formula, source, melting point [°C]
Ce, measured, 805
P (cubic), measured, 45
Sb (freezing point), measured, 630.74
Ta3B2, measured, 2120
"CdCl2 (R-3m, C19)", measured, 564
Mo, measured, 2617
Na2B4O7(H2O)10 (incongruent), measured, 68.1
CsIBr2 (orthorhombic), measured, 248